Reported measurements

Researchers measured Ni (for H) and found that its diffusion prefactor D0 is 0.0064 cm²/s.

When Ni (fcc, for H, 120 to 155 K) is measured, the diffusion prefactor D0 is 0.00011 cm²/s.

Researchers measured Ag0.429Mg0.571 (Pm-3m, B2, for Ag, 773 to 873 K) and found that its diffusion prefactor D0 is 0.05 cm²/s.

When Ni0.87Cu0.13 (for Ni, 1327 to 1633 K) is measured, the diffusion prefactor D0 is 35 cm²/s.

When Ag (for Ge) is measured, the diffusion prefactor D0 is 0.084 cm²/s.

Researchers measured Ti (Im-3m, β, below about 1200 C, for Zr) and found that its diffusion prefactor D0 is 0.0047 cm²/s.

When Fe (Fm-3m, γ, for B, 1223 to 1573 K) is measured, the diffusion prefactor D0 is 0.001 cm²/s.

When Ti (Im-3m, β, for Mo, 1173 to 1523 K) is measured, the diffusion prefactor D0 is 0.008 cm²/s.

Researchers measured Ag (for Ag) and found that its diffusion prefactor D0 is 0.36 cm²/s.

Researchers measured Si (amorphous, film, a-Si:H, 19.5 at.% H, p-type, 1e-3 B2H6/SiH4 in gas, for H) and found that its diffusion prefactor D0 is 0.00032 cm²/s.

When Co (for Ni) is measured, the diffusion prefactor D0 is 3.35 cm²/s.

Researchers measured Zn0.629Al0.371 (for Zn, 598 to 678 K) and found that its diffusion prefactor D0 is 0.012 cm²/s.

When ZrC (for C, 2273 to 3133 K) is measured, the diffusion prefactor D0 is 0.95 cm²/s.

When Si (substitutional, for Sn) is measured, the diffusion prefactor D0 is 32 cm²/s.

Researchers measured Si (vacancy diffusion, for Ga) and found that its diffusion prefactor D0 is 3.6 cm²/s.

Researchers measured Ni (for C, 998 to 1293 K) and found that its diffusion prefactor D0 is 2.48 cm²/s.

When Si (singly negative vacancy component, for As) is measured, the diffusion prefactor D0 is 12 cm²/s.

Researchers measured Ti0.85Fe0.15 (β, chemical interdiffusion, for Fe, 973 to 1573 K) and found that its diffusion prefactor D0 is 3.6 cm²/s.

When Pu (polycrystal, ε, for Au, 788 to 887 K) is measured, the diffusion prefactor D0 is 5.7e-05 cm²/s.

When Fe (Fm-3m, γ, self-diffusion, high-purity, for Fe) is measured, the diffusion prefactor D0 is 0.18 cm²/s.

When Nb (Im-3m, bcc, dilute concentration, for D) is measured, the diffusion prefactor D0 is 0.00052 cm²/s.

Researchers measured Fe0.9969Mo0.0031 (for Fe, 973 to 1163 K) and found that its diffusion prefactor D0 is 4600 cm²/s.

When Nb0.707Mo0.293 (for Nb, 1973 to 2373 K) is measured, the diffusion prefactor D0 is 5.26 cm²/s.

Researchers measured Ag0.589Mg0.411 (polycrystal, for Ag, 773 to 973 K) and found that its diffusion prefactor D0 is 0.095 cm²/s.